## LiAlSiO4 (R-3, eucryptite)
Measured results
density: 2.7 g/cm³

## CaTiO3 (Pnma, perovskite, natural crystal, Ce-bearing with some Nb)
Measured results
density: 4 g/cm³

## Ca3Cr2(SiO4)3 (Ia-3d, garnet, given as specific gravity)
Measured results
density: 3.9 g/cm³

## MgAl2O4 (cubic)
Measured results
density: 3.5 g/cm³

## Co3(AsO4)2(H2O)8 (288 K)
Measured results
density: 3.2 g/cm³

## Co3O4 (Fd-3m, spinel, theoretical full density)
Measured results
density: 6 g/cm³

## BaB6 (Pm-3m, CaB6 type)
Measured results
density: 4.3 g/cm³

## CuFe2O4
Measured results
density: 5.3 g/cm³

## Fe3S4 (Fd-3m, greigite, given as specific gravity)
Measured results
density: 4 g/cm³

## CaMgSi2O6 (diopside, natural gem material, typical value)
Measured results
density: 3.3 g/cm³

## Zr2Be17 (rhombohedral)
Measured results
density: 3.1 g/cm³

## Al4Si4O10(OH)8(H2O)4 (halloysite)
Measured results
density: 2.1 g/cm³

## B (brown)
Measured results
density: 2.4 g/cm³

## CsXe3O3F13 (Pa-3, calculated from X-ray cell)
Measured results
density: 4 g/cm³

## Ca0.9Sm0.1TiO3 (Pnma, ceramic, orthorhombic perovskite, X-ray density, 298 K)
Measured results
density: 4.4 g/cm³

## Mn2SiO4 (tephroite)
Measured results
density: 4 g/cm³